It takes 1.65 eV to lift an electron across the band gap of GeS.

SnTaS2 has a band gap of 0 eV. It is a metal.